Measured properties

Task: give the experimental result for Mo2N (cubic B1, N-rich end of homogeneity range).
Answer: unit cell a = 4.169 Å

Task: give the experimental result for CuFe2O4 (tetragonal spinel).
Answer: unit cell a = 8.24 Å, c = 8.68 Å

Task: give the experimental result for NaLiV2O6 (diopside type).
Answer: unit cell a = 10.187 Å, b = 9.074 Å, c = 5.84 Å

Task: give the experimental result for AlFe (Pm-3m, CsCl type).
Answer: unit cell a = 2.9 Å

Q: What unit cell has been measured for YBa2Cu2.94Zn0.06O6.83 (orthorhombic 1-2-3)?
A: a = 3.819 Å, b = 3.89 Å, c = 11.67 Å.

Task: give the experimental result for K2GeF6 (J1_13 type).
Answer: unit cell a = 5.63 Å, c = 4.66 Å

Q: What unit cell has been measured for TaB2 (P6/mmm, AlB2 type)?
A: a = 3.078 Å, c = 3.265 Å.

Task: give the experimental result for Mg6Al2(OH)16CO3(H2O)4 (hydrotalcite).
Answer: unit cell a = 3.054 Å

Q: What unit cell has been measured for MgSiO3 (clinoenstatite, 298 K)?
A: a = 9.618 Å, b = 8.825 Å, c = 5.186 Å.

Task: give the experimental result for CaAl2O4 (monoclinic).
Answer: unit cell a = 8.698 Å, b = 8.092 Å, c = 15.208 Å

Task: give the experimental result for P (black, orthorhombic, 295 K).
Answer: unit cell a = 3.314 Å, b = 10.478 Å, c = 4.377 Å

Q: What unit cell has been measured for CuPbBi11S18 (pekoite)?
A: a = 11.322 Å, b = 33.504 Å, c = 3.987 Å.

Q: What unit cell has been measured for TcAl12 (Im-3, WAl12 type)?
A: a = 7.528 Å.

Task: give the experimental result for HgIn2Te4 (I-4).
Answer: unit cell a = 6.18 Å, c = 12.3 Å

Q: What unit cell has been measured for Sm (rhombohedral)?
A: a = 3.63 Å, c = 26.21 Å.

Q: What unit cell has been measured for TlReO4 (orthorhombic)?
A: a = 5.634 Å, b = 5.803 Å, c = 13.322 Å.

Q: What unit cell has been measured for Ru2CrSn (Heusler, 298 K)?
A: a = 6.195 Å.

Q: What unit cell has been measured for K3Na(SO4)2 (P-3m1, glaserite)?
A: a = 5.65 Å, c = 7.29 Å.

Task: give the experimental result for Cu2O (Pn-3m, cuprite).
Answer: unit cell a = 4.257 Å

Task: give the experimental result for Pb3As4S9 (baumhauerite, triclinic).
Answer: unit cell a = 22.86 Å, b = 8.362 Å, c = 7.892 Å

Q: What unit cell has been measured for I0.13Co4Sb12 (Im-3, skutterudite)?
A: a = 9.037 Å.

Q: What unit cell has been measured for FeSi2 (α, tetragonal)?
A: a = 2.684 Å, c = 5.128 Å.

Task: give the experimental result for MgTa2O6 (P42/mnm, tetragonal, FeTa2O6 type).
Answer: unit cell a = 4.71 Å, c = 9.2 Å

Q: What unit cell has been measured for NiAsS (gersdorffite (C2))?
A: a = 5.66 Å.

Task: give the experimental result for La4S3(Si2O7) (tetragonal).
Answer: unit cell a = 12.098 Å, c = 14.379 Å

Task: give the experimental result for PuGa3 (high-temperature, rhombohedral (hexagonal axes)).
Answer: unit cell a = 6.178 Å, c = 28.031 Å

Task: give the experimental result for MoS2 (3R).
Answer: unit cell a = 3.164 Å

Task: give the experimental result for KMnCl3(H2O)2 (triclinic).
Answer: unit cell a = 6.49 Å, b = 6.91 Å

Q: What unit cell has been measured for Tl2Ba2Ca2Cu3O10 (body-centered tetragonal)?
A: a = 3.85 Å, c = 35.9 Å.

Task: give the experimental result for Cu11.75Sn0.25Sb4S13 (cubic).
Answer: unit cell a = 10.347 Å

Task: give the experimental result for Na3SbS4 (tetragonal).
Answer: unit cell a = 7.145 Å, c = 7.277 Å

Task: give the experimental result for Cs0.32WO3 (hexagonal).
Answer: unit cell a = 7.42 Å, c = 7.63 Å